Laboratory data

- Ba8Al16Si30 (Pm-3n, type-I clathrate): melting point (measured) 1357 K
- MgO (Fm-3m, periclase): melting point (measured) 3072 K
- La2Zr2O7 (pyrochlore): melting point (measured) 2573 K
- TiO2 (rutile): melting point (measured) 2100 K
- WC (hexagonal, incongruent, to melt and graphite, approximate): melting point (measured) 3050 K
- Na2SO4 (thenardite): melting point (measured) 1157 K
- NaOCN: melting point (measured) 823.15 K
- Fe2O3 (R-3c, hematite): melting point (measured) 1895 K
- FeCl3 (AsI3 type): melting point (measured) 580 K
- CdIn2Se4 (P-42m, α, melting or solidus temperature): melting point (measured) 1188 K
- ZnGeAs2 (approximate): melting point (measured) 1150 K
- Ag (ITS-90 freezing point): melting point (measured) 1234.9 K
- F2 (solid, at 1 atm): melting point (measured) 53.49 K
- MgSeO3: melting point (measured) 1063 K
- WO3 (monoclinic): melting point (measured) 1746 K
- ZrI4 (under own vapour pressure above 1 atm): melting point (measured) 772 K
- NaCNS: melting point (measured) 584 K
- TaF5 (monoclinic): melting point (measured) 369 K
- CO (solid): melting point (measured) 68.2 K
- CrBe2: melting point (measured) 2111 K
- Pb0.93Sn0.07Se (Fm-3m, NaCl type, liquidus): melting point (measured) 1340 K
- LaMg2: melting point (measured) 1048 K
- H2 (hcp): melting point (measured) 13.95 K
- Na (bcc): melting point (measured) 370 K
- La2O3 (trigonal): melting point (measured) 2588 K
- Cr: melting point (measured) 2160 K
- N2 (solid): melting point (measured) 62.5 K
- IrF6: melting point (measured) 317.15 K
- RbOH: melting point (measured) 655.15 K
- Ge: melting point (measured) 1200 K
- O2 (solid): melting point (measured) 54.24 K
- B4C: melting point (measured) 2734 K